composition	defect level below the conduction band (measured) [meV]
GaP (donor, Ga site, low temperature, for Ge)	204
CdS (donor, S site, for F)	35
Si (double donor, singly ionised state D+ (+/++), substitutional, for S)	612
Si (donor, ion-implanted nitrogen, exact centre not established, for N)	45
Ge (donor, ground state 1s(A1), for Sb)	10.19
SiC (P63mc, 6H, donor, hexagonal C site, for N)	83
GaN (film, donor, from 1s-2p transition extrapolated to zero field, for Si)	30.4
Ga2O3 (β, shallow donor, neutral state of negative-U donor; Si assignment proposed, for Si)	28
GaAs (film, EC2 electron trap, apparent activation energy, T^2 corrected, for Ni)	480
GaAs (donor, As site, for Te)	5.786
GaP (donor, P site, thermal ionization, extrapolated to infinite dilution, for S)	105
Si (donor, one of three S-H shallow donors, for sulfur-hydrogen complex)	92
SiC (R3m, 15R, donor, level D1, for N)	34
SnO2 (double donor, doubly ionized state, for O vacancy)	140
SiC (P63mc, 6H, donor, C site, two cubic sites unresolved, lightly doped, for N)	125
Ge (for Au)	40